Ag2NiO2 | measured | magnetic order antiferromagnetic
EuC6 | measured | magnetic order antiferromagnetic
CePdSb (hexagonal) | measured | magnetic order ferromagnetic
DyBa2Cu3O6.9 (Dy moments, below 0.90 K, oxygen content approximate) | measured | magnetic order antiferromagnetic
BiFeO3 (R3c, G-type, weak ferromagnetic canting) | measured | magnetic order antiferromagnetic
NpAl3 (Pm-3m, AuCu3 type) | measured | magnetic order ferromagnetic
FeTe (tetragonal, ultrathin CVD nanoplates) | measured | magnetic order antiferromagnetic
CrO2 (tetragonal) | measured | magnetic order ferromagnetic
CaFe3Si2O8(OH) (ilvaite, antiferromagnetic double chains) | measured | magnetic order antiferromagnetic
MnCr2S2Se2 (Fd-3m, spinel) | measured | magnetic order ferrimagnetic
MnSe2 (2D layer, not bulk) | measured | magnetic order ferromagnetic
NaCrO2 (R-3m, ordered rock salt, 120° spin order, triangular lattice) | measured | magnetic order antiferromagnetic
YBa2Cu3O6 (insulating, planar Cu moments) | measured | magnetic order antiferromagnetic
Fe0.5Cu0.5 (polycrystal, fcc, nanocrystalline, mechanically alloyed metastable solid solution) | measured | magnetic order ferromagnetic
Y2.75Ce0.25Fe4.75Co0.25O12 (Ia-3d, film, garnet, as grown, (110) film on Gd3Ga5O12) | measured | magnetic order ferrimagnetic
Dy2O2S (P-3m1) | measured | magnetic order antiferromagnetic
MnO (type II) | measured | magnetic order antiferromagnetic
(NH3)K3C60 (face-centred orthorhombic) | measured | magnetic order antiferromagnetic
FeOOH (Cmcm, γ) | measured | magnetic order antiferromagnetic
NiO (bunsenite) | measured | magnetic order antiferromagnetic
Cd2Os2O7 (pyrochlore) | measured | magnetic order antiferromagnetic
Eu (helical spin structure) | measured | magnetic order antiferromagnetic
HoAlGa (P6/mmm, AlB2 type) | measured | magnetic order antiferromagnetic
K2CoF4 (two-dimensional Ising) | measured | magnetic order antiferromagnetic